Laboratory data

composition	longitudinal speed of sound (measured) [m/s]
Zn4Si2O7(OH)2(H2O) (hemimorphite, near a-b plane; along = direction cosines, along [-0.89,0.455,0.011], 298 K)	5493
SiO2 (quartz, x-cut, thickness mode, along a)	5700
Gd (P63/mmc, hcp, 293 K)	3000